[experimental] Cd (P63/mmc, polycrystal, hcp, for Cd, 473 to 553 K): diffusion prefactor D0 = 0.08 cm²/s
[experimental] Ti (polycrystal, beta, low-energy term of two-exponential fit, for Mn, 1173 to 1873 K): diffusion prefactor D0 = 0.0061 cm²/s
[experimental] Si (interstitial, for Na): diffusion prefactor D0 = 0.002 cm²/s
[experimental] Fe (Fm-3m, polycrystal, γ, for V, 1393 to 1653 K): diffusion prefactor D0 = 0.28 cm²/s
[experimental] Fe0.8Pd0.2 (polycrystal, for Fe, 1373 to 1523 K): diffusion prefactor D0 = 0.93 cm²/s
[experimental] TiO2 (P42/mnm, rutile, for Pb): diffusion prefactor D0 = 2.1e-07 cm²/s
[experimental] Zr (α, for O): diffusion prefactor D0 = 5.2 cm²/s
[experimental] Ni (Fm-3m, fcc, for Ni): diffusion prefactor D0 = 2.3 cm²/s
[experimental] CdTe (Cd pressure of congruent sublimation, for Tl, 873 to 1173 K): diffusion prefactor D0 = 0.000409 cm²/s
[experimental] Fe0.6602Mn0.3398 (polycrystal, for Fe, 1263 to 1573 K): diffusion prefactor D0 = 0.6 cm²/s
[experimental] Tl (P63/mmc, hcp, for Ag, along c): diffusion prefactor D0 = 0.027 cm²/s
[experimental] Au (for Au, 603 to 866 K): diffusion prefactor D0 = 0.027 cm²/s
[experimental] Cu0.533Zn0.467 (polycrystal, β, ordered, curved Arrhenius plot, value near 300 C, for Zn, 573 K): diffusion prefactor D0 = 1 cm²/s
[experimental] CaTiSiO5 (titanite, approximate value, for He): diffusion prefactor D0 = 60 cm²/s
[experimental] Cu (dilute, for Fe): diffusion prefactor D0 = 1.4 cm²/s
[experimental] Mg (for Ag, in the basal plane, 752 to 913 K): diffusion prefactor D0 = 17.9 cm²/s
[experimental] Si (intrinsic, tracer self-diffusion, for Si, 1320 to 1660 K): diffusion prefactor D0 = 1460 cm²/s
[experimental] Pb (Fm-3m, fcc, for Pb): diffusion prefactor D0 = 1.37 cm²/s
[experimental] Mo0.1U0.9 (γ, interdiffusion, for Mo, 1123 to 1323 K): diffusion prefactor D0 = 28 cm²/s
[experimental] Fe0.7Mn0.3 (chemical interdiffusion coefficient, for Mn, 1123 to 1573 K): diffusion prefactor D0 = 0.12 cm²/s
[experimental] Nb (for O, 1333 to 1923 K): diffusion prefactor D0 = 0.015 cm²/s
[experimental] Ta (for Fe, 2053 to 2330 K): diffusion prefactor D0 = 0.059 cm²/s
[experimental] Ge (for Ta, 900 to 1200 K): diffusion prefactor D0 = 2.5e-06 cm²/s
[experimental] Mg (chemical diffusion, dilute Be, for Be, 773 to 873 K): diffusion prefactor D0 = 8.06 cm²/s
[experimental] Ag (fcc, lattice self-diffusion, for Ag): diffusion prefactor D0 = 0.04 cm²/s
[experimental] Si (interstitial solute, for Fe): diffusion prefactor D0 = 0.0062 cm²/s
[experimental] GaSb (for Cu): diffusion prefactor D0 = 0.0047 cm²/s
[experimental] Al2O3 (for O): diffusion prefactor D0 = 640000 cm²/s
[experimental] Fe (α, chemical diffusion, solid solution range, for Mo, 1063 to 1458 K): diffusion prefactor D0 = 10 cm²/s
[experimental] SnO2 (polycrystal, in air, for Sn, 1253 to 1653 K): diffusion prefactor D0 = 1000000 cm²/s
[experimental] Si (for Tl, 1517 to 1611 K): diffusion prefactor D0 = 1.37 cm²/s
[experimental] Ti (β, interdiffusion at 1.0 at.% Sn, for Sn, 1273 to 1523 K): diffusion prefactor D0 = 8.4e-07 cm²/s